Y (enthalpy of atomisation at 298 K, 298 K) by measurement -> cohesive energy 98 kcal/mol
Al (sublimation enthalpy at 298 K, 298 K) by measurement -> cohesive energy 75 kcal/mol